Task: give the experimental result for Cs3Cu2I5 (Pnma).
Answer: electron affinity 2.66 eV

Task: give the experimental result for InAs (F-43m, zincblende, 298 K).
Answer: electron affinity 4.9 eV

Q: What electron affinity has been measured for CdTe (F-43m, zinc blende, 300 K)?
A: 4.28 eV.

Task: give the experimental result for InP (cubic).
Answer: electron affinity 4.38 eV

Task: give the experimental result for CdTe.
Answer: electron affinity 4.28 eV

Q: What electron affinity has been measured for GaAs (rounded to two digits, 298 K)?
A: 4 eV.

Q: What electron affinity has been measured for CdTe?
A: 4.4 eV.

Task: give the experimental result for C (Fd-3m, diamond, hydrogen-terminated surface).
Answer: electron affinity -1.3 eV

Q: What electron affinity has been measured for SrTiO3 (perovskite)?
A: 4.1 eV.

Q: What electron affinity has been measured for Na2KSb (cubic, p-type)?
A: 1 eV.

Q: What electron affinity has been measured for ZnO (approximate value)?
A: 4.2 eV.

Task: give the experimental result for SiO2 (amorphous, film, thermally grown, approximate).
Answer: electron affinity 0.95 eV

Q: What electron affinity has been measured for ZnO?
A: 3.7 eV.

Q: What electron affinity has been measured for Cs2O (n-type)?
A: 0.6 eV.

Task: give the experimental result for InSb (F-43m, zincblende, 300 K).
Answer: electron affinity 4.69 eV

Task: give the experimental result for GaAs ((110) face).
Answer: electron affinity 4.07 eV

Q: What electron affinity has been measured for SiC?
A: 4 eV.

Task: give the experimental result for SiC (P63mc, 4H, approximate value).
Answer: electron affinity 3.8 eV

Q: What electron affinity has been measured for SnSe2 (n-type)?
A: 5.18 eV.

Task: give the experimental result for Ge (diamond structure, 298 K).
Answer: electron affinity 4 eV

Task: give the experimental result for KCl.
Answer: electron affinity 0.413 eV

Task: give the experimental result for LiI.
Answer: electron affinity 1.4 eV

Task: give the experimental result for Sb2Se3.
Answer: electron affinity 4.15 eV

Q: What electron affinity has been measured for C (Fd-3m, (111) face, diamond)?
A: 0.38 eV.

Q: What electron affinity has been measured for InSb?
A: 4.69 eV.

Q: What electron affinity has been measured for Mg3Sb2?
A: 3 eV.

Q: What electron affinity has been measured for ZnTe (300 K)?
A: 3.5 eV.

Task: give the experimental result for GaN.
Answer: electron affinity 4.2 eV

Task: give the experimental result for Na2KSb (photocathode without Cs, approximate).
Answer: electron affinity 1 eV

Task: give the experimental result for SnO2 (film, undoped, spin-coated).
Answer: electron affinity 4.31 eV

Q: What electron affinity has been measured for TiO2 (I41/amd, anatase)?
A: 4.2 eV.

Task: give the experimental result for Xe (film, solid, from benzene-doped film, 30 K).
Answer: electron affinity 0.4 eV